As measured, Mg2Si2O6 (clinoenstatite, along b, 293 to 973 K) is found to have a linear thermal expansion coefficient of 13 10⁻⁶/K.